Experiments find that TlGdS2 (monoclinic, unique axis c) has a unit cell of a = 7.11 Å, b = 15.88 Å, c = 4.1 Å.
Experiment gives ErCdIn (P63/mmc, CaIn2 type) a unit cell of a = 4.796 Å, c = 7.253 Å.